formula & method & bond length [Å] \\
\hline
NaInSe2 (R-3m, α-NaFeO2 type, octahedral In, for In-Se) & experiment & 2.76 \\
ThO2 (Fm-3m, fluorite, for Th-O) & experiment & 2.43 \\
Cu1.8Mo6S8 (P-1, triclinic, Cu pair on site 1, for Cu-Cu, 250 K) & experiment & 2.58 \\
Tm2S3 (I-43d, defect Th3P4 type, for Tm-S) & experiment & 2.71 \\
Sr (P63/mmc, β, hcp (A3), for Sr-Sr, 521 K) & experiment & 4.32 \\
MgPt(CN)4(H2O)4.5 (intrachain Pt-Pt spacing, for Pt-Pt) & experiment & 3.36 \\
Pd3(PS4)2 (P-3m1, trigonal, one bond to terminal S, for P-S) & experiment & 2 \\
MnF3 (middle pair in distorted octahedron, for Mn-F) & experiment & 1.91 \\
CoP (MnP type, for Co-P) & experiment & 2.3 \\
SnO2 (rutile type, other two of the six M-X bonds, for Sn-O) & experiment & 2.047 \\
K2PbNi(NO2)6 (Fm-3, cubic, for Ni-N) & experiment & 2.08 \\
CaCO3 (R-3c, calcite, for Ca-O) & experiment & 2.34 \\
BeK4As2 (R-3m, for Be-As) & experiment & 2.06 \\
Ta (Im-3m, bcc, for Ta-Ta, 293 K) & experiment & 2.859 \\
Mo3Os (Pm-3n, A15, for Mo-Mo) & experiment & 2.48 \\
Rb2TiCl6 (Fm-3m, K2PtCl6 type, for Ti-Cl) & experiment & 2.33 \\
BaLaGa3O7 (P-421m, tetragonal, Ga-II to O-II site, for Ga-O) & experiment & 1.791 \\
Rb2Pt(CN)4Br2 (P21/c, for Pt-Br) & experiment & 2.485 \\
Fe (Im-3m, α, bcc, for Fe-Fe, 1180 K) & experiment & 2.5119 \\
Ar (Fm-3m, fcc, low temperature, for Ar-Ar) & experiment & 3.76 \\
Zn (P63/mmc, hcp, for Zn-Zn, 298 K) & experiment & 2.66 \\
(NbSe4)3I (P-421c, shortest Nb-Nb distance in chain, phase below 274 K, for Nb-Nb, along c) & experiment & 3.06 \\
Pu (Fddd, γ, for Pu-Pu, 483 K) & experiment & 3.021 \\
(NH4)4UF8 (C2/c, one of four inequivalent U-F distances, for U-F) & experiment & 2.27 \\
Rb (for Rb-Rb) & experiment & 4.837 \\
Ag2CrO4 (one of three distinct distances, for Cr-O) & experiment & 1.67 \\
Fe5PB2 (I4/mcm, Cr5B3 type, for B-B) & experiment & 1.8 \\
NaBSi3O8 (reedmergnerite, mean over T2m tetrahedron, for Si-O) & experiment & 1.622 \\
P (Cmce, black, orthorhombic, shorter of two bond distances within the layer, for P-P) & experiment & 2.224 \\
CuBr2 (four short bonds, for Cu-Br) & experiment & 2.4 \\
SrSbF5 (Pbcm, shortest, apical F, for Sb-F) & experiment & 1.963 \\
BaFe12O19 (P63/mmc, magnetoplumbite, Ba-O(3), for Ba-O) & experiment & 2.952 \\